According to lab measurements, Zn (hexagonal, 298 K) has an elastic constant C33 of 61.1 GPa.

In the laboratory, Ca10(PO4)6(OH)2 (hydroxyapatite, 298 K) shows an elastic constant C33 of 180 GPa.

In the laboratory, C4KHg shows an elastic constant C33 of 23 GPa.

According to lab measurements, SiC (hexagonal (4H, 6H), one value given for both 4H and 6H) has an elastic constant C33 of 565 GPa.

In the laboratory, H2O (ice, 268 K) shows an elastic constant C33 of 15 GPa.

According to lab measurements, BeO (P63mc, wurtzite, adiabatic, 298 K) has an elastic constant C33 of 491.6 GPa.

According to lab measurements, Mg1.84Fe0.16SiO4 (olivine, 298 K) has an elastic constant C33 of 238 GPa.

According to lab measurements, Be has an elastic constant C33 of 349 GPa.

According to lab measurements, SiO2 (α-quartz, 298 K) has an elastic constant C33 of 106.1 GPa.

According to lab measurements, SiO2 (α-quartz, 293 K) has an elastic constant C33 of 105.75 GPa.

In the laboratory, Te (trigonal) shows an elastic constant C33 of 70 GPa.

In the laboratory, Al2BeO4 (chrysoberyl, 298 K) shows an elastic constant C33 of 465.8 GPa.

In the laboratory, Te (trigonal, 298 K) shows an elastic constant C33 of 70.8 GPa.

In the laboratory, Mg shows an elastic constant C33 of 66.45 GPa.

In the laboratory, Al2SiO4F2 (topaz) shows an elastic constant C33 of 295 GPa.

According to lab measurements, Te (trigonal, 293 K) has an elastic constant C33 of 76.4 GPa.

According to lab measurements, Zn has an elastic constant C33 of 61.8 GPa.

According to lab measurements, CdS (hexagonal, 298 K) has an elastic constant C33 of 91.83 GPa.

According to lab measurements, SiO2 (coesite, 298 K) has an elastic constant C33 of 232 GPa.

According to lab measurements, Gd (300 K) has an elastic constant C33 of 71.23 GPa.

In the laboratory, Sb (trigonal) shows an elastic constant C33 of 44.98 GPa.

According to lab measurements, Y (P63/mmc, hcp, 350 K) has an elastic constant C33 of 76.6 GPa.

According to lab measurements, KH2AsO4 (I-42d, tetragonal, 293 K) has an elastic constant C33 of 48.24 GPa.

According to lab measurements, LiGaO2 (orthorhombic, class 2mm) has an elastic constant C33 of 164 GPa.